Values from experiment

In the laboratory, FeO(OH) (at 589 nm, lepidocrocite, middle principal value) shows a refractive index of 2.2.
In the laboratory, Sb2S3 (at 589 nm, orthorhombic, least principal value, 298 K) shows a refractive index of 3.2.
According to lab measurements, Ca2MgSi2O7 (at 589 nm, åkermanite, in the basal plane) has a refractive index of 1.6.
In the laboratory, GaAs (zincblende, 300 K) shows a refractive index of 3.4.
In the laboratory, Y3Al5O12 (at 1064.2 nm, garnet, 298 K) shows a refractive index of 1.8.
In the laboratory, Mn2SiO3(OH)2(H2O) (Pca21, at 589 nm, nchwaningite, least principal value) shows a refractive index of 1.7.
In the laboratory, Bi3O(AsO4)2OH (at 589 nm, greatest principal value) shows a refractive index of 2.2.
In the laboratory, Mn2O3 (at 589 nm, only one index listed) shows a refractive index of 2.3.
According to lab measurements, Mg2B8O14(H2O)5 (at 589 nm, halurgite, greatest principal value) has a refractive index of 1.6.
According to lab measurements, (NH4)2SO4 (Pnma, at 671 nm, mascagnite, Li line, greatest principal value) has a refractive index of 1.5.
According to lab measurements, Al2Si2O5(OH)4 (at 589 nm, kaolinite, mean refractive index) has a refractive index of 1.5.
In the laboratory, CaSiO3 (at 589 nm, pseudowollastonite, along c) shows a refractive index of 1.7.
According to lab measurements, Ge3N4 (film) has a refractive index of 2.1.
In the laboratory, GaN (at 700 nm) shows a refractive index of 2.4.
In the laboratory, PbNb4O11 (at 532.1 nm, point group mm2, greatest principal value) shows a refractive index of 2.4.
In the laboratory, Mg2SiO4 (at 589 nm, olivine, mean index) shows a refractive index of 1.6.
In the laboratory, Li2Pt(CN)6 (least principal value) shows a refractive index of 1.5.
According to lab measurements, PbSe (at 632.8 nm) has a refractive index of 4.
According to lab measurements, Al2O3 (at 74 nm) has a refractive index of 0.8.
According to lab measurements, NaCa2Mg5Si7AlO22F2 (at 589 nm, least principal value) has a refractive index of 1.6.
In the laboratory, TeO2 (P41212, at 632.8 nm, paratellurite, along c) shows a refractive index of 2.4.
In the laboratory, MgCO3(H2O)5 (P21/m, at 589 nm, lansfordite, least principal value) shows a refractive index of 1.5.
In the laboratory, CaMnSiO4 (at 589 nm, glaucochroite, middle principal value) shows a refractive index of 1.7.
According to lab measurements, Mn9(SiO4)4(OH)2 (at 589 nm, jerrygibbsite, natural, about 13% of Mn replaced by Zn, Mg, Ca, Fe, greatest principal value) has a refractive index of 1.8.
According to lab measurements, PbCl2 (film, at 500 nm) has a refractive index of 2.3.
In the laboratory, Al(OH)3 (at 589 nm, III, possibly amorphous) shows a refractive index of 1.6.
In the laboratory, As2Se3 (amorphous, at 10600 nm) shows a refractive index of 2.8.
In the laboratory, GaP (at 10600 nm, 298 K) shows a refractive index of 3.
In the laboratory, CdSe (300 K) shows a refractive index of 2.9.
In the laboratory, Yb0.08Y0.92Al3(BO3)4 (at 589.6 nm, 8 at.% Yb on Y site, in the basal plane) shows a refractive index of 1.8.
According to lab measurements, SiO2 (at 3000 nm, quartz) has a refractive index of 1.5.
In the laboratory, NaAlSi2O6 (C2/c, jadeite, approximate average for gem material) shows a refractive index of 1.7.